As measured, Fe (Fm-3m, fcc, for P) is found to have a diffusion prefactor D0 of 0.045 cm²/s.
Fe (Fm-3m, γ, fcc, for Fe) was studied experimentally, and its diffusion prefactor D0 equals 0.6 cm²/s.
As measured, Si (for Al, 1392 to 1663 K) is found to have a diffusion prefactor D0 of 1.38 cm²/s.
Nb2O5 (film, γ, for O, 813 to 1113 K) was studied experimentally, and its diffusion prefactor D0 equals 1 cm²/s.
As measured, Fe (polycrystal, α, for Cu) is found to have a diffusion prefactor D0 of 0.57 cm²/s.
Si (intrinsic interstitial Cu+ diffusion, low boron doping (1.5e14 cm-3) p-type, for Cu) was studied experimentally, and its diffusion prefactor D0 equals 0.0003 cm²/s.
ZrC (from carbide layer growth, for C, 2273 to 3073 K) was studied experimentally, and its diffusion prefactor D0 equals 0.95 cm²/s.
W (polycrystal, for C, 1473 to 1873 K) was studied experimentally, and its diffusion prefactor D0 equals 0.00891 cm²/s.
As measured, Cd (for Pb, in the basal plane, 514 to 571 K) is found to have a diffusion prefactor D0 of 0.071 cm²/s.
As measured, PbS (stoichiometric, for Pb, 773 to 1073 K) is found to have a diffusion prefactor D0 of 5.5e-07 cm²/s.
Al (polycrystal, for Zn, 673 to 837 K) was studied experimentally, and its diffusion prefactor D0 equals 0.26 cm²/s.
As measured, W (chemical diffusion, for N, 1273 to 2073 K) is found to have a diffusion prefactor D0 of 0.00237 cm²/s.
As measured, Cu (for Ir, 1184 to 1303 K) is found to have a diffusion prefactor D0 of 11 cm²/s.
Fe (bcc, for Fe) was studied experimentally, and its diffusion prefactor D0 equals 5.8 cm²/s.
As measured, Fe (fcc, for H) is found to have a diffusion prefactor D0 of 0.0063 cm²/s.
Si (interstitial Co, intrinsic Si, for Co, 973 to 1273 K) was studied experimentally, and its diffusion prefactor D0 equals 0.02 cm²/s.
AgCl (interstitialcy mechanism, for Ag, 573 to 653 K) was studied experimentally, and its diffusion prefactor D0 equals 1.8 cm²/s.
As measured, Mo2Zr (interdiffusion, Zr source contained about 2 at.% Hf, for Mo-Zr, 1093 to 1718 K) is found to have a diffusion prefactor D0 of 0.001 cm²/s.
As measured, Al0.978Mg0.022 (chemical interdiffusion, for Mg, 668 to 808 K) is found to have a diffusion prefactor D0 of 13.8 cm²/s.
Zr (polycrystal, β, for Ta, 1173 to 1473 K) was studied experimentally, and its diffusion prefactor D0 equals 5.5e-05 cm²/s.
As measured, PbTe (1e+17 carriers per cm³, p-type, for Pb) is found to have a diffusion prefactor D0 of 2.9e-05 cm²/s.
Ag0.9323Sn0.0677 (for Ag) was studied experimentally, and its diffusion prefactor D0 equals 0.16 cm²/s.
As measured, InSb (for Co) is found to have a diffusion prefactor D0 of 2.7e-11 cm²/s.
As measured, Pr (Im-3m, β, for Pr, 1075 to 1150 K) is found to have a diffusion prefactor D0 of 0.087 cm²/s.